Laboratory data

Q: What elastic constant C33 has been measured for SiO2 (α-quartz, 298 K)?
A: 107.1 GPa.

Q: What elastic constant C33 has been measured for TiO2 (tetragonal)?
A: 470 GPa.

Task: give the experimental result for Al2O3 (R-3c, sapphire).
Answer: elastic constant C33 496 GPa

Q: What elastic constant C33 has been measured for C (graphite)?
A: 40.8 GPa.

Task: give the experimental result for Li2SO4(H2O) (monoclinic, 298 K).
Answer: elastic constant C33 54 GPa

Q: What elastic constant C33 has been measured for CdSe (constant electric field, 298 K)?
A: 83.6 GPa.

Q: What elastic constant C33 has been measured for In (tetragonal)?
A: 44.9 GPa.

Task: give the experimental result for Bi2ZnB2O7 (orthorhombic, 298 K).
Answer: elastic constant C33 164 GPa